The forbidden gap is 1.3 eV for MnTe and 0 eV for ZrMo2.